By experiment, one obtains for Zr2N0.86 (α'', anti-CaCl2 type) a unit cell of a = 5.632 Å, b = 5.252 Å, c = 3.256 Å.

By experiment, one obtains for AgInGeSe4 (orthorhombic) a unit cell of b = 6.353 Å.